Experimental results

ZrC (ceramic, 773 K) by measurement -> thermal conductivity 31 W/(m K)
TiCoSb (F-43m, half-Heusler, undoped, 323 K) by measurement -> thermal conductivity 25 W/(m K)
Gd (300 K) by measurement -> thermal conductivity 10.6 W/(m K)
CeFe2Co2Sb12 (Im-3, polycrystal, 6.5e+20 carriers per cm³, filled skutterudite, total, 98% dense, 298 K) by measurement -> thermal conductivity 2.8 W/(m K)
Nb (373 K) by measurement -> thermal conductivity 54.4 W/(m K)
SnSe (polycrystal, 1.5e+17 carriers per cm³, n-type, 2% Sb-doped, sintered nanostructured, 300 K) by measurement -> thermal conductivity 0.46 W/(m K)
CoP3 (Im-3, polycrystal, 2.7e+19 carriers per cm³, skutterudite, total, p-type, hot-pressed, 97.5% dense, 298 K) by measurement -> thermal conductivity 25.8 W/(m K)
BeO (ceramic, purity above 99.5%, 1273 K) by measurement -> thermal conductivity 18 W/(m K)
Bi (373 K) by measurement -> thermal conductivity 6.7 W/(m K)
TiO2 (tetragonal, 978 K) by measurement -> thermal conductivity 3.8 W/(m K)
Si (233 K) by measurement -> thermal conductivity 236 W/(m K)
S (amorphous, 273 K) by measurement -> thermal conductivity 0.2 W/(m K)